Measured properties

formula, source, superconducting temperature [K]
Nd1.85Ce0.15CuO4, experimental, 24
Bi0.26Tl0.74 (possibly ordered), experimental, 4.15
"Pb0.13In0.87 (α1, 79 wt.% In, variable-composition sample)", experimental, 4.65
URu2Si2 (fct), experimental, 1.5